GdBa2Cu3O7 (Gd sublattice, superconducting sample, oxygen content printed as 6-delta) | measured | magnetic order antiferromagnetic